Values from experiment

- CeAs (type 1 ordering): magnetic order (measured) antiferromagnetic
- BaMnO3 (P63/mmc, hexagonal): magnetic order (measured) antiferromagnetic